Reported measurements

Experiment gives MnAu2 (field-induced ferromagnetic state, above 20 kOe) a saturation moment per atom of 1.16 μB.